In the laboratory, CdTe shows an electron affinity of 4.4 eV.
According to lab measurements, La2O3 has an electron affinity of 1.9 eV.
In the laboratory, CdS (P63mc, wurtzite) shows an electron affinity of 4.73 eV.
According to lab measurements, SnTe (cubic, 298 K) has an electron affinity of 4.5 eV.